Laboratory data

| compound | Pockels coefficient [pm/V], experimental |
|---|---|
| Li2B4O7 (r13) | 2.6 |
| LiNbO3 (at 633 nm, r13, stoichiometric) | 10 |
| Ba2NaNb5O15 (at 633 nm, orthorhombic mm2, r51, unclamped (low frequency)) | 90 |
| LiNbO3 (at 633 nm, trigonal (3m), r33, clamped) | 31 |
| LiNbO3 (at 633 nm, r222 (r22), unclamped, absolute value, congruent, 298 K) | 6.4 |
| SiO2 (at 600 nm, quartz, r11) | -0.47 |
| ZnTe (r41, unclamped, 298 K) | 3.9 |
| ZnSe (at 633 nm, cubic (-43m), r41, clamped) | 2 |
| CuI (at 550 nm, marshite, r41) | -5 |
| BaTiO3 (tetragonal, effective r_c = r33 - (no/ne)^3 r13, 298 K) | 80 |
| LiNbO3 (at 632.8 nm, r33, unclamped, 373 K) | 32 |
| K0.47Na0.47Li0.06Nb0.94Bi0.06O3 (ceramic, effective linear coefficient r_c, poled, hot-pressed, 298 K) | 155 |
| NH4H2PO4 (r63, 298 K) | 8.5 |
| InP (at 1060 nm, Fe-doped) | 1.4 |
| LiNbO3 (at 1300 nm, r33, approximate value) | 30 |
| LiNbO3 (r13, unclamped) | 9.6 |